Experimental results

compound & method & standard entropy [cal/(mol K)] \\
\hline
Co(OH)2 (pink, precipitated, 298.15 K) & experiment & 19 \\
BiCl (298 K) & experiment & 22.6 \\
Pb (298 K) & experiment & 15.48 \\
LiHF2 (298 K) & experiment & 17 \\
Zn3As2 (298 K) & experiment & 40.162 \\
NiFe2O4 (Fd-3m, trevorite, 298.15 K) & experiment & 31.5 \\
Co(NH3)6Br3 (298 K) & experiment & 77.7 \\
CoCr2O4 (298 K) & experiment & 30.3 \\